Laboratory data

FeWO4 (ferberite) by measurement -> density 7.5 g/cm³
Cd (140 K) by measurement -> density 8.8 g/cm³
Be3Al2Si6O18 (beryl, natural emerald, trace Cr, Emmaville Australia) by measurement -> density 2.7 g/cm³
ZnSO4(H2O)7 (goslarite, 289.65 K) by measurement -> density 2 g/cm³
CsLaGeS4 (orthorhombic, calculated from X-ray cell, 100 K) by measurement -> density 3.9 g/cm³
Na2HPO4(H2O)12 (293 K) by measurement -> density 1.5 g/cm³
HfH2 (fct) by measurement -> density 11 g/cm³
Ti2AlN (ceramic) by measurement -> density 4.3 g/cm³
MnCl2 (R-3m, scacchite) by measurement -> density 3 g/cm³
Ge3N4 by measurement -> density 5.2 g/cm³
IrAs3 (Im-3, skutterudite, 298 K) by measurement -> density 9.1 g/cm³
FeSO4(H2O)5 (siderotil) by measurement -> density 2.2 g/cm³
NaCl (Fm-3m, rock salt, 297 K) by measurement -> density 2.2 g/cm³
Ca (specific gravity 60/60 F, 289 K) by measurement -> density 1.6 g/cm³
Zn (0.08% Pb) by measurement -> density 7.1 g/cm³
MnSiF6(H2O)6 (R-3, trigonal (I6_1)) by measurement -> density 1.9 g/cm³
Cs4SnS4(H2O)3 (orthorhombic, calculated from lattice parameters) by measurement -> density 3.6 g/cm³
Al(OH)3 (gibbsite) by measurement -> density 2.3 g/cm³
Pb11CrO16 (santanaite) by measurement -> density 9.2 g/cm³
AgAsS2 (smithite) by measurement -> density 4.9 g/cm³
FeTiO3 (R-3, ilmenite, mineral specific gravity) by measurement -> density 4.7 g/cm³
KAlSi2O6 (leucite, tetragonal) by measurement -> density 2.5 g/cm³
NaAlH4 by measurement -> density 1.3 g/cm³
Ag3AsS3 (C2/c, xanthoconite) by measurement -> density 5.5 g/cm³